| compound | cohesive energy [eV per atom], experimental |
|---|---|
| Rb (sublimation energy at 0 K, 0 K) | 0.89 |